Reported measurements

Experiments find that FeAsS (P21/c, arsenopyrite, specific gravity of mineral) has a density of 6.1 g/cm³.

Experiments find that CoAs3 (Im-3, 300 K) has a density of 6.7298 g/cm³.

Experiment gives PbS (Fm-3m, galena, 298 K) a density of 7.564 g/cm³.

Experiment gives V3O5 (low-temperature phase, calculated from X-ray cell, 298 K) a density of 4.72 g/cm³.

Experiment gives TiBr4 a density of 3.42 g/cm³.

Experiments find that B14Si (theoretical (full) density) has a density of 2.51 g/cm³.

Experiments find that Fe3(SiO4)2 (P21/c, laihunite, directly measured, natural mineral) has a density of 3.967 g/cm³.

Experiments find that Hg5Ga2Te8 (F-43m, sphalerite type) has a density of 7.3305 g/cm³.

Experiments find that YS has a density of 4.95 g/cm³.

Experiments find that BiFeO3 (polycrystal) has a density of 8.39 g/cm³.

Experiment gives Cu6.012Pd77.488Si16.5 (amorphous) a density of 10.48 g/cm³.

Experiments find that TlSCN (293 K) has a density of 4.956 g/cm³.

Experiments find that VN (face-centred cubic) has a density of 6.13 g/cm³.

Experiments find that BaNi2Fe16O27 (W-type hexaferrite) has a density of 5.32 g/cm³.

Experiment gives MnF2 (298 K) a density of 3.891 g/cm³.

Experiment gives EuB6 (nominal MB6, borothermal reduction) a density of 4.88 g/cm³.